Laboratory data

Cr23C6 (cubic) | lab-measured | density 7 g/cm³
U (nominal density) | lab-measured | density 19 g/cm³
EuF3 (orthorhombic) | lab-measured | density 6.8 g/cm³
DyRh1.1Sn3.6 (phase III, face-centred cubic, 298 K) | lab-measured | density 8.8 g/cm³
Ho | lab-measured | density 8.8 g/cm³
Ca6Si2O10(H2O)3 (C6S2H3) | lab-measured | density 2.6 g/cm³
ZnAl2O4 (Fd-3m, gahnite (spinel), natural mineral, given as specific gravity) | lab-measured | density 4.6 g/cm³
YLiF4 (tetragonal, undoped, 300 K) | lab-measured | density 4 g/cm³
KMg3AlSi3O10F2 (fluorphlogopite mica) | lab-measured | density 2.9 g/cm³
SiTe2 | lab-measured | density 4.4 g/cm³
Ca2B5SiO9(OH)5 (howlite, specific gravity) | lab-measured | density 2.6 g/cm³
FeCO3 (siderite, specific gravity) | lab-measured | density 3.9 g/cm³
ZnO (pigment) | lab-measured | density 5.6 g/cm³
H2FeAl2SiO7 (C2/c, chloritoid, 298 K) | lab-measured | density 3.6 g/cm³
SiO2 (α-tridymite (high-temperature form, hexagonal), 473 K) | lab-measured | density 2.2 g/cm³
TbB4 | lab-measured | density 6.5 g/cm³
Y3Al5O12 (cubic, Nd-doped laser crystal) | lab-measured | density 4.5 g/cm³
P (molecular P4 form) | lab-measured | density 1.8 g/cm³
FeS2 (marcasite, printed as specific gravity) | lab-measured | density 4.9 g/cm³
FeCl2 (R-3m, lawrencite) | lab-measured | density 3.2 g/cm³
MgAlBO4 (sinhalite, natural gem, some iron) | lab-measured | density 3.5 g/cm³
GaP (F-43m, zincblende) | lab-measured | density 4.2 g/cm³
Na2ZrSi2O7 (parakeldyshite) | lab-measured | density 3.4 g/cm³
Ag3SbS3 (pyrargyrite) | lab-measured | density 5.9 g/cm³
Mo (true density) | lab-measured | density 10 g/cm³
Si3N4 (ceramic, sintered, 296 K) | lab-measured | density 3.2 g/cm³
Hg4SbO3(OH)3 (Cm, shakhovite, X-ray density) | lab-measured | density 8.3 g/cm³
MnO(OH) (manganite) | lab-measured | density 4.3 g/cm³
Ta2O5 | lab-measured | density 8 g/cm³
InAs (zinc blende) | lab-measured | density 5.6 g/cm³
Cu9Fe8S16 (I-43m, talnakhite) | lab-measured | density 4.3 g/cm³
ErMnO3 (hexagonal) | lab-measured | density 7.3 g/cm³